Measured properties

## SiO2 (amorphous, bulk silica glass)
Lab-measured results
Young's modulus: 70 GPa